Reported measurements

composition & method & quadrupole splitting [mm/s] \\
\hline
FeN0.116 (martensite, Fe site, 1st neighbour of N, for Fe, 80 K) & experiment & 0.32 \\
CaFeSi2O6 (pyroxene, octahedral Fe2+, for Fe, 298 K) & experiment & 2.22 \\
AuSe (powder, α, Au(III) site, alternative nested doublet fit, for Au) & experiment & 3 \\
Li2.99Ti2.83Fe0.13O7 (Pnma, ramsdellite, octahedral Fe(II), 19% subspectrum; electrochemically lithiated, for Fe) & experiment & 2.15 \\
K3Fe(CN)6 (for Fe, 300 K) & experiment & 0.262 \\
Na2IrCl5(H2O) (for Ir, 4.2 K) & experiment & 0.54 \\
CuFe0.5Ge0.5S2 (I-42m, briartite, for Fe) & experiment & 2.56 \\
FeCl2(H2O)2 (for Fe, 298 K) & experiment & 2.28 \\
FeTiO3 (R-3, ilmenite, for Fe, 300 K) & experiment & 0.8 \\
Na2Fe(CN)5NO(H2O)2 (for Fe, 298 K) & experiment & 1.705 \\
Fe2O3 (R-3c, hematite, hematite component in archaeological furnace lump, possibly impure, for Fe, 298 K) & experiment & 0.218 \\
Gd3Ni7B2 (4(f) site, for Gd) & experiment & 1.08 \\
Yb5Fe2B6 (Fe3 on R 6c site, for Fe, 80 K) & experiment & 0.04 \\
Zn0.6Fe2.4O4 (powder, spinel, octahedral B site, non-magnetic doublet component, for Fe, 298 K) & experiment & 0.46 \\
KFe3(SO4)2(OH)6 (R-3m, jarosite, major doublet (87%) of two-doublet fit, natural mineral, for Fe, 298 K) & experiment & 1.28 \\
AlFeF5(H2O)7 (powder, Fe2+ in Fe(OH2)6 octahedra, for Fe, 297 K) & experiment & 3.337 \\
NdCo12B6 (18h site, doped with 0.5 wt% 57Fe, for Fe, 298 K) & experiment & 0.64 \\
BaFe12O19 (hexaferrite, 2a site, for Fe, 80 K) & experiment & 0.24 \\
FePO4(H2O)2 (strengite, Fe3+, first sample, doublet of 32% area, for Fe) & experiment & 0.33 \\
Cu0.5Co0.5Fe1.99Sm0.01O4 (Fd-3m, powder, spinel, A site, magnetically split sextet, for Fe, 298 K) & experiment & 0.0672 \\
Fe2(PO4)O (Pnma, α, Fe(III) site, for Fe, 220.5 K) & experiment & 1.029 \\
Fe2TiO5 (powder, pseudobrookite, orthorhombic, 8f site, prepared at 900 °C for 4 h, for Fe, 298 K) & experiment & 0.92 \\
Li0.86Fe0.05Ta0.95S2 (P-3m1, powder, 1T, doublet 2 of 2, for Fe, 298 K) & experiment & 1.42 \\
Fe3(PO4)2(OH)2(H2O)6 (ferrostrunzite, Fe2+ in O2(OH2)4 site, second doublet, for Fe, 50 K) & experiment & 3.06 \\